- NH4NH2SO3 (at 589 nm, middle principal value): refractive index (experimental) 1.532
- TiO2 (P42/mnm, rutile, in the basal plane): refractive index (experimental) 2.567
- KBr (at 480 nm): refractive index (experimental) 1.56
- Na0.558Ca0.442Al1.442Si2.558O8 (at 589 nm, low plagioclase (andesine), least principal value): refractive index (experimental) 1.5516
- Ge (film, at 10000 nm, 298 K): refractive index (experimental) 4.3
- CaFeSi2O6 (at 589 nm, hedenbergite, middle principal value): refractive index (experimental) 1.727
- TiO2 (in the basal plane): refractive index (experimental) 2.62
- HgO (Pnma, at 671 nm, montroydite, middle principal value): refractive index (experimental) 2.5
- Gd3Ga5O12 (Ia-3d, garnet, laser crystal): refractive index (experimental) 1.943
- BaCu3(VO4)2(OH)2 (C2/c, at 589 nm, vesignieite, greatest principal value): refractive index (experimental) 2.133
- K0.95Na0.05Ta0.60Nb0.40O3 (at 632.8 nm): refractive index (experimental) 2.239
- NaAlO2 (at 589 nm, least principal value): refractive index (experimental) 1.566
- Ge4Sb2Te7 (film, at 405 nm, crystalline, 298 K): refractive index (experimental) 2
- Be3Al2Si6O18 (P6/mcc, at 589 nm, beryl, goshenite, low alkali, along c): refractive index (experimental) 1.564
- Al2O3 (R-3c, at 579.066 nm, sapphire, synthetic, in the basal plane, 297 K): refractive index (experimental) 1.7687
- GaP: refractive index (experimental) 3.16
- MnSn(OH)6 (at 589 nm, tetrawickmanite, in the basal plane): refractive index (experimental) 1.724
- I (at 1800 nm, middle principal value): refractive index (experimental) 3.34
- Na3PO4(H2O)7 (at 589 nm, least principal value): refractive index (experimental) 1.462
- PbO2 (P42/mnm, at 589 nm, plattnerite, rutile type, mean): refractive index (experimental) 2.3
- SiO2 (amorphous, film, thermal oxide grown on n-type 3C-SiC, 298 K): refractive index (experimental) 1.49
- MgO (approximately 1-5 um wavelength): refractive index (experimental) 1.71
- SiO2 (at 588.997 nm, quartz, absolute index (relative to vacuum), along c, 133 K): refractive index (experimental) 1.5541
- CaSiO3 (at 589 nm, wollastonite, single listed value): refractive index (experimental) 1.632
- NaCl (at 589 nm, halite): refractive index (experimental) 1.54
- Al2O3 (R-3c, at 4000 nm, sapphire): refractive index (experimental) 1.677
- LiNbO3 (at 633 nm, virgin z-cut crystal, TE polarisation, in the basal plane): refractive index (experimental) 2.2867
- Na4P2O7(H2O)10 (C2/c, at 589 nm, monoclinic, least principal value): refractive index (experimental) 1.4499
- UO2(NO3)2(H2O)6 (at 589 nm, least principal value): refractive index (experimental) 1.484
- Ca5(PO4)3F (at 589 nm, fluorapatite, birefringent, single value): refractive index (experimental) 1.64
- KH2PO4 (at 630 nm, tetragonal): refractive index (experimental) 1.51
- LiNbO3 (at 1000 nm, rhombohedral, along c): refractive index (experimental) 2.1567